Laboratory data

- CdSe0.5Te0.5 (P63mc, wurtzite, CdTe-like mode, average of A1 and E1, 300 K): zone-centre LO phonon (lab-measured) 157 cm⁻¹
- Cd0.04Zn0.96Te (main mode of mixed crystal, 293 K): zone-centre LO phonon (lab-measured) 207 cm⁻¹
- LiH (7Li isotope): zone-centre LO phonon (lab-measured) 1110 cm⁻¹
- YbS (Fm-3m): zone-centre LO phonon (lab-measured) 272 cm⁻¹